GaAs (for Fe, 1123 to 1423 K) by measurement -> activation energy of diffusion 1.8 eV
TiH1.55 (γ, fcc metal lattice, for H, 300 to 733 K) by measurement -> activation energy of diffusion 0.507 eV